Reported measurements

Al2O3 (polycrystal, corundum, elastic, 298 K) | experimental | Debye temperature 1029 K
CdSe (hexagonal) | experimental | Debye temperature 181 K
MoC0.64 (η, hexagonal, computed per mole of metal atoms only, calorimetric) | experimental | Debye temperature 536 K
MoS2 (at T about half the Debye temperature, calorimetric) | experimental | Debye temperature 290 K
Y (hexagonal, low-temperature value) | experimental | Debye temperature 256 K
Sn (Fd-3m, grey tin, low-temperature limit, calorimetric) | experimental | Debye temperature 212 K
Zr (effective value at T near half the Debye temperature, calorimetric) | experimental | Debye temperature 240 K
InAs (F-43m, zinc blende) | experimental | Debye temperature 247 K
LiTi2O4 (Fd-3m, spinel, calorimetric, 10 K) | experimental | Debye temperature 685 K
Fe (from liquid-helium-range heat capacity, calorimetric) | experimental | Debye temperature 467 K
Pd (from low-temperature heat capacity, calorimetric) | experimental | Debye temperature 274 K
Ir (298 K) | experimental | Debye temperature 298 K